Laboratory data

Q: What melting point has been measured for HgI2 (yellow)?
A: 257 °C.

Task: give the experimental result for FeB (orthorhombic).
Answer: melting point 1650 °C

Q: What melting point has been measured for Rb2CuCl3 (incongruent)?
A: 250 °C.

Task: give the experimental result for Mo (Im-3m, bcc).
Answer: melting point 2619 °C

Task: give the experimental result for CrI2 (Cmcm).
Answer: melting point 868 °C

Task: give the experimental result for GaI3.
Answer: melting point 211.5 °C

Task: give the experimental result for Au0.89Sn0.11 (ζ, solidus, maximum for the ζ phase).
Answer: melting point 522 °C

Q: What melting point has been measured for NaAlSi3O8?
A: 1107 °C.

Task: give the experimental result for CaCl2(H2O)6 (semi-congruent).
Answer: melting point 28 °C

Task: give the experimental result for NaOH(H2O)4 (β, metastable congruent melting of hydrate).
Answer: melting point -2.73 °C

Q: What melting point has been measured for NaCN (98 wt% purity)?
A: 561.7 °C.

Task: give the experimental result for Ta9Si2.
Answer: melting point 2500 °C

Q: What melting point has been measured for As4O6?
A: 312.8 °C.

Task: give the experimental result for TiRh3 (Pm-3m, Cu3Au type, incongruent, peritectic).
Answer: melting point 1750 °C

Q: What melting point has been measured for Rb3CrF6 (α)?
A: 1255 °C.

Task: give the experimental result for NaNO3 (trigonal).
Answer: melting point 306.8 °C

Q: What melting point has been measured for LiNbO3 (congruent composition)?
A: 1255 °C.

Task: give the experimental result for Bi14Te15S6 (β-tetradymite, incongruent).
Answer: melting point 581 °C

Q: What melting point has been measured for TaCl5?
A: 211.3 °C.

Task: give the experimental result for RbCl (Fm-3m, NaCl structure).
Answer: melting point 718 °C

Q: What melting point has been measured for TeF6 (triple point at 800 Torr)?
A: -37.7 °C.

Q: What melting point has been measured for SiO2 (fibrous orthorhombic)?
A: 1420 °C.

Task: give the experimental result for K3BiCl6.
Answer: melting point 580 °C

Q: What melting point has been measured for KEr4Cl13 (incongruent)?
A: 547 °C.